Reported measurements

In the laboratory, CaBi6Nb2Ti3O21 (film, CaBi2Nb2O9-Bi4Ti3O12 intergrowth, 200 nm film on MgO(100)) shows a unit cell of c = 58.59 Å.

According to lab measurements, PbRb2P2O7 (monoclinic) has a unit cell of a = 10.261 Å, b = 5.901 Å, c = 7.185 Å.

In the laboratory, Ti3Al (P63/mmc, α2 (D0_19)) shows a unit cell of a = 5.78 Å, c = 4.647 Å.

According to lab measurements, SmOFeAs (P4/nmm, powder, tetragonal) has a unit cell of a = 3.94 Å, c = 8.501 Å.

In the laboratory, Ni0.9Ti0.1Fe2O4 (Fd-3m, polycrystal, spinel, 298 K) shows a unit cell of a = 8.354 Å.

In the laboratory, BiOBr (P4/nmm, PbFCl type) shows a unit cell of a = 3.916 Å, c = 8.077 Å.

According to lab measurements, AuGa (MnP type) has a unit cell of a = 6.397 Å, b = 6.267 Å, c = 3.421 Å.

According to lab measurements, Na6Ca2Al6Si6O24(SO4)2 (hauyne) has a unit cell of a = 9.1 Å.

According to lab measurements, Pt2Ge (C22) has a unit cell of c = 3.55 Å.

According to lab measurements, Mg5Gd (fcc) has a unit cell of a = 22.3 Å.

According to lab measurements, Li2FeSiO4 (powder, as synthesised) has a unit cell of a = 8.226 Å, b = 5.014 Å, c = 8.23 Å.

In the laboratory, NdMnO3 (polycrystal, orthorhombic perovskite, Pbnm, 300 K) shows a unit cell of a = 5.415 Å, b = 5.847 Å, c = 7.545 Å.

According to lab measurements, RuO2 (P42/mnm, tetragonal) has a unit cell of a = 4.491 Å, c = 3.106 Å.

According to lab measurements, Y3Fe5O12 (garnet) has a unit cell of a = 12.37 Å.

In the laboratory, NbB (TlI type, Amma setting) shows a unit cell of a = 3.17 Å, b = 3.3 Å, c = 8.72 Å.

In the laboratory, SrO2(H2O)8 (tetragonal) shows a unit cell of a = 6.34 Å, c = 11.188 Å.

According to lab measurements, LiAlSi2O6(H2O) (bikitaite) has a unit cell of c = 7.603 Å.

According to lab measurements, TiC (face-centred cubic) has a unit cell of a = 4.328 Å.

In the laboratory, Ba2TiSi2O8 (P4bm, fresnoite) shows a unit cell of a = 8.518 Å, c = 5.211 Å.

According to lab measurements, Ce26Co11.05Ga5.95 (Sm26(CoxGa1-x)17 type) has a unit cell of a = 11.99 Å, c = 14.44 Å.

According to lab measurements, Li (β (fcc), 77 K) has a unit cell of a = 4.41 Å.

According to lab measurements, VN (fcc, 1773 K) has a unit cell of a = 4.191 Å.

In the laboratory, CuAl6(PO4)4(OH)8(H2O)4 (turquoise, triclinic) shows a unit cell of a = 7.424 Å, b = 7.629 Å, c = 9.91 Å.

According to lab measurements, TlTmTe2 (R-3m, α-NaFeO2 type) has a unit cell of a = 4.43 Å, c = 24.25 Å.